As measured, Co0.89Ni0.11 (for Co, 1436 to 1666 K) is found to have an activation energy of diffusion of 69.3 kcal/mol.
As measured, U (Im-3m, γ, for Cu, 1053 to 1353 K) is found to have an activation energy of diffusion of 24.1 kcal/mol.
As measured, Ni0.74Fe0.26 (for Fe, 1223 to 1523 K) is found to have an activation energy of diffusion of 56 kcal/mol.
Cr0.0202Fe0.9798 (polycrystal, fcc, for Ni) was studied experimentally, and its activation energy of diffusion equals 65.58 kcal/mol.
KAlSi3O8 (sanidine, for Ar) was studied experimentally, and its activation energy of diffusion equals 52 kcal/mol.
As measured, Ag0.72Cd0.28 (for Ag, 773 to 1173 K) is found to have an activation energy of diffusion of 37.25 kcal/mol.
ZrN (Fm-3m, polycrystal, rock-salt, chemical diffusion, for N, 1533 to 1993 K) was studied experimentally, and its activation energy of diffusion equals 53.6 kcal/mol.
Ag0.9858Sb0.0142 (for Ag, 841 to 1164 K) was studied experimentally, and its activation energy of diffusion equals 42 kcal/mol.
As measured, SiO2 (amorphous, oxygen gas diffusion, for O, 1123 to 1523 K) is found to have an activation energy of diffusion of 29 kcal/mol.
As measured, Ag (for Au, 991 to 1198 K) is found to have an activation energy of diffusion of 48.28 kcal/mol.
Ag0.9323Sn0.0677 (for Ag) was studied experimentally, and its activation energy of diffusion equals 37 kcal/mol.
As measured, Au0.5Zn0.5 (β′ (ordered), for Zn, 701 to 923 K) is found to have an activation energy of diffusion of 35.4 kcal/mol.
As measured, Pd0.9Rh0.1 (foil prehistory unknown, for H) is found to have an activation energy of diffusion of 6.8 kcal/mol.
Fe (γ (austenite), for C) was studied experimentally, and its activation energy of diffusion equals 33.8 kcal/mol.
W (disks of randomly oriented crystals, 99.99% purity, for C, 1773 to 2073 K) was studied experimentally, and its activation energy of diffusion equals 37.8 kcal/mol.
Al2O3 (R-3c, α, for O) was studied experimentally, and its activation energy of diffusion equals 155 kcal/mol.